Laboratory data

According to lab measurements, KN3 (at 589 nm, approximate value) has a birefringence of 0.14.
According to lab measurements, CdS (at 600 nm) has a birefringence of 0.018.
In the laboratory, Fe3(PO4)2(H2O)8 (at 589 nm, vivianite) shows a birefringence of 0.062.
According to lab measurements, NaAlSi2O6 (at 589 nm, jadeite) has a birefringence of 0.009.